In the laboratory, BeAl2O4 (alexandrite, lightly Cr-doped, along a) shows a linear thermal expansion coefficient of 6 10⁻⁶/K. In the laboratory, Zr (hcp) shows a linear thermal expansion coefficient of 5.8 10⁻⁶/K. According to lab measurements, TiO2 (P42/mnm, ceramic, rutile) has a linear thermal expansion coefficient of 10 10⁻⁶/K. According to lab measurements, Al0.9957Mo0.0043 (rapidly quenched foil, 1.5 wt% Mo, 293 K) has a linear thermal expansion coefficient of 19 10⁻⁶/K. In the laboratory, TiO2 (in the basal plane, 313 K) shows a linear thermal expansion coefficient of 7.1 10⁻⁶/K. According to lab measurements, AlN (P63mc, wurtzite, along a) has a linear thermal expansion coefficient of 5.7 10⁻⁶/K. In the laboratory, Zn (polycrystal, hot-rolled, along the rolling grain, 298 K) shows a linear thermal expansion coefficient of 32 10⁻⁶/K. In the laboratory, Zr0.7Al0.3V1.7Mo0.3O7 (ceramic, cubic, range spans superstructure transition, 300 to 390 K) shows a linear thermal expansion coefficient of 5.6 10⁻⁶/K. According to lab measurements, TiO2 (along c, 313 K) has a linear thermal expansion coefficient of 9.2 10⁻⁶/K. In the laboratory, MnCO3 (R-3c, calcite type, in the basal plane, 298 K) shows a linear thermal expansion coefficient of 1.3 10⁻⁶/K. In the laboratory, YBa2Cu3O7 (nominal oxygen content, along b, 298 to 873 K) shows a linear thermal expansion coefficient of 11 10⁻⁶/K. In the laboratory, SnO2 (P42/mnm, rutile, single value for anisotropic crystal) shows a linear thermal expansion coefficient of 3.4 10⁻⁶/K. In the laboratory, SiO2 (quartz, in the basal plane) shows a linear thermal expansion coefficient of 15 10⁻⁶/K. In the laboratory, Pb (commercially pure) shows a linear thermal expansion coefficient of 30 10⁻⁶/K. In the laboratory, GaAs (218 to 373 K) shows a linear thermal expansion coefficient of 5.7 10⁻⁶/K. According to lab measurements, BN (ceramic, hot-pressed, parallel to pressing direction, 1273 K) has a linear thermal expansion coefficient of 2 10⁻⁶/K. According to lab measurements, Be (293 K) has a linear thermal expansion coefficient of 11 10⁻⁶/K. According to lab measurements, TiO2 (rutile, along c, 293 K) has a linear thermal expansion coefficient of 9.1 10⁻⁶/K. In the laboratory, NaF (Fm-3m, NaCl structure, 800 K) shows a linear thermal expansion coefficient of 46 10⁻⁶/K. According to lab measurements, SrAl2Si2O8 (C2/c, monocelsian) has a linear thermal expansion coefficient of 2.5 10⁻⁶/K. In the laboratory, S (273 to 373 K) shows a linear thermal expansion coefficient of 90 10⁻⁶/K. According to lab measurements, Al2O3 (ceramic, 99.5% pure, density 3.90 g/cm3, 298 to 473 K) has a linear thermal expansion coefficient of 6 10⁻⁶/K. According to lab measurements, C (graphite, 273 to 373 K) has a linear thermal expansion coefficient of 2.7 10⁻⁶/K. According to lab measurements, Sn (293 to 373 K) has a linear thermal expansion coefficient of 21 10⁻⁶/K. According to lab measurements, Al2O3 (ceramic, α) has a linear thermal expansion coefficient of 6 10⁻⁶/K. According to lab measurements, Mg2Si2O6 (clinoenstatite, along c, 293 to 973 K) has a linear thermal expansion coefficient of 12 10⁻⁶/K. According to lab measurements, Nd (along c, 293 K) has a linear thermal expansion coefficient of 11 10⁻⁶/K. In the laboratory, Ni0.78Cr0.22 (nominal 20% Cr, taken as weight percent, 298 K) shows a linear thermal expansion coefficient of 14 10⁻⁶/K. According to lab measurements, Ni (film, electrodeposited, Watts bath, 293 to 1273 K) has a linear thermal expansion coefficient of 17 10⁻⁶/K. According to lab measurements, ZnS (multispectral-grade CVD, 373 K) has a linear thermal expansion coefficient of 7 10⁻⁶/K. According to lab measurements, SiO2 (amorphous, fused quartz, 298 K) has a linear thermal expansion coefficient of 0.5 10⁻⁶/K. According to lab measurements, Al2O3 (α) has a linear thermal expansion coefficient of 7.5 10⁻⁶/K.